Laboratory data

According to lab measurements, SiC (P63mc, 4H, single acceptor (-/0), hexagonal site, Z1, approximate, for C vacancy) has a defect level below the conduction band of 0.52 eV.

According to lab measurements, GaP (F-43m, zincblende, donor, P site, for Te) has a defect level below the conduction band of 0.0895 eV.

According to lab measurements, Si (quenched, float zone, for Ni) has a defect level below the conduction band of 0.14 eV.

In the laboratory, GaN (deep acceptor, for Fe) shows a defect level below the conduction band of 0.7 eV.

According to lab measurements, SnO2 (P42/mnm, rutile, donor, for Sn) has a defect level below the conduction band of 0.03 eV.

In the laboratory, Si (Co-related electron trap in n-type, activation energy, for Co) shows a defect level below the conduction band of 0.42 eV.

According to lab measurements, Si (nitrogen-related deep level, before annealing, for N) has a defect level below the conduction band of 0.2 eV.

In the laboratory, Si (irradiated, for divacancy) shows a defect level below the conduction band of 0.39 eV.